Experimental results

Cd(NH3)6(ClO4)2 (K2PtCl6 type) by measurement -> unit cell a = 11.59 Å
LaPbBiS4 (orthorhombic) by measurement -> unit cell a = 11.7 Å, b = 14.54 Å, c = 4.12 Å
Ca(Ca0.5W0.5)O3 (Fm-3m, (NH4)3FeF6 type) by measurement -> unit cell a = 8 Å
Cu3Ge (P63/mmc, D0_18, phase stable above 636 C) by measurement -> unit cell a = 4.169 Å, c = 7.499 Å
U2V2O11 (monoclinic) by measurement -> unit cell a = 9.78 Å, b = 13.14 Å, c = 7.152 Å
H1.25Al11O17.125 (P63/mmc, β-alumina, ion-exchanged) by measurement -> unit cell c = 22.677 Å
CaSiO3 (wollastonite 2M) by measurement -> unit cell a = 15.409 Å, b = 7.322 Å, c = 7.063 Å
(NH4)2CuCl4(H2O)2 (P42/mnm) by measurement -> unit cell a = 7.58 Å, c = 7.96 Å
BaFe12O19 (P63/mmc, magnetoplumbite) by measurement -> unit cell c = 23.3 Å
TiFeGe (TiFeSi type, orthorhombic) by measurement -> unit cell a = 7.155 Å, b = 11.025 Å, c = 6.405 Å
Mn0.738Ga0.262 (fcc, quenched from 850 °C, 298 K) by measurement -> unit cell a = 3.78 Å
O2PtF6 (powder, cubic) by measurement -> unit cell a = 10.032 Å